As measured, Au (at 950 nm, 298 K) is found to have a refractive index of 0.19.
GeSe4 (amorphous, at 5000 nm) was studied experimentally, and its refractive index equals 2.401.
InP (at 488 nm) was studied experimentally, and its refractive index equals 3.85.
Cu(UO2)2(SO4)2(OH)2(H2O)8 (at 589 nm, johannite, greatest principal value) was studied experimentally, and its refractive index equals 1.614.
CaF2 (Fm-3m, at 589.3 nm, fluorite, 297 K) was studied experimentally, and its refractive index equals 1.4338.
As measured, LiTaO3 (at 589 nm, in the basal plane) is found to have a refractive index of 2.22.
As measured, CaZn(CO3)2 (at 589 nm, minrecordite, along c) is found to have a refractive index of 1.55.
NaCl (Fm-3m, at 400 nm, rock salt) was studied experimentally, and its refractive index equals 1.57.